Experimental results

Researchers measured HgS (S 2p, C 1s = 285 eV reference, for S) and found that its core-level binding energy is 162.2 eV.